Experimental results

formula, source, transition pressure [kbar]
"P (rhombohedral As type, to simple cubic)", experimental, 110
"Fe2SiO4 (Pnma, olivine, to spinel structure, 873 K)", experimental, 38